By experiment, one obtains for Fe3P (tetragonal) a Curie temperature of 420 °C.